formula, source, hole mobility [cm²/(V s)]
"SiC (3C, maximum, 300 K)", experimental, 40
"C (Fd-3m, diamond, boron-implanted at MeV energy)", experimental, 600
"CdTe (F-43m, zincblende, typical moderately doped material, 300 K)", experimental, 100
ZnAs2 (monoclinic), experimental, 100
"Sn (Fd-3m, gray tin, 293 K)", experimental, 1000
"AlSb (F-43m, 1e+16 carriers per cm³, zincblende, p-type, annealed, 300 K)", experimental, 300
"CuGaSe2 (I-42d, 3e+17 carriers per cm³, p-type, 300 K)", experimental, 60
"Ge (Fd-3m, diamond, 300 K)", experimental, 2000